- Al2O3 (density 3.85 g/cm3): Young's modulus (lab-measured) 350 GPa
- Zn (polycrystal, polycrystalline average): Young's modulus (lab-measured) 100 GPa
- Mg (hcp): Young's modulus (lab-measured) 48 GPa
- Cu (polycrystal, wire, no electric current): Young's modulus (lab-measured) 134.33 GPa
- W (293 K): Young's modulus (lab-measured) 396 GPa
- Ge (quasi-isotropic, 298 K): Young's modulus (lab-measured) 130.3 GPa
- SiC (α, 1773 K): Young's modulus (lab-measured) 275 GPa
- Al2O3 (ceramic, hot pressed, typical value): Young's modulus (lab-measured) 390 GPa